Values from experiment

[measured] K2Cu(SO4)Cl2 (Pnma, chlorothionite): density = 2.67 g/cm³
[measured] Zr (298 K): density = 6.43 g/cm³
[measured] HFeO2 (goethite, specific gravity of mineral): density = 4.2 g/cm³
[measured] MnSeO3(H2O)2 (P21/c, monoclinic): density = 3.13 g/cm³
[measured] Hg2ClO (C2/c, terlinguaite): density = 9.31 g/cm³
[measured] CsSc(B2P3O11(OH)3) (orthorhombic): density = 2.773 g/cm³
[measured] FeAl2O4 (hercynite spinel): density = 4.258 g/cm³
[measured] ZnAl2S4 (P63mc, wurtzite, prepared at 1100 C): density = 2.63 g/cm³